By experiment, one obtains for (NH4)4Mo8O26(H2O)4 (P-1, triclinic, formed by drying the 5-hydrate in air) a density of 3.02 g/cm³. By experiment, one obtains for Cu (specific gravity 60/60 F, 289 K) a density of 8.92 g/cm³. Measurements on Cu (Fm-3m, fcc, solid at melting point, 1356 K) yield a density of 8.32 g/cm³. Measurements on Bi (specific gravity 60/60 F, 289 K) yield a density of 9.8 g/cm³. By experiment, one obtains for Mg2SiO4 (given as specific gravity) a density of 3.21 g/cm³. By experiment, one obtains for Na2Ca2Al6Si9O30(H2O)8 (mesolite, from specific gravity) a density of 2.26 g/cm³. Measurements on MnSO4(H2O) (C2/c, szmikite, from X-ray cell) yield a density of 2.943 g/cm³. By experiment, one obtains for Bi2S3 (bismuthinite, average for natural mineral samples) a density of 6.57 g/cm³. Measurements on Cd(ClO4)2(H2O)6 yield a density of 2.37 g/cm³. Measurements on Pb3P2S8 (cubic) yield a density of 4.794 g/cm³. By experiment, one obtains for Na3K6Ti2Al2Si8O26Cl3 (C2/m, altisite, measured specific gravity, natural) a density of 2.64 g/cm³. Measurements on H2(UO2)2(AsO4)2(H2O)8 (P4/nmm, trögerite) yield a density of 3.55 g/cm³. Measurements on Cr3C2 (orthorhombic) yield a density of 6.7 g/cm³. By experiment, one obtains for Po (beta) a density of 9.398 g/cm³. By experiment, one obtains for KAlSiO4 (kaliophilite (synthetic), 298 K) a density of 2.641 g/cm³. Measurements on CaMg(UO2)(CO3)3(H2O)12 (swartzite, calculated from X-ray cell) yield a density of 2.32 g/cm³.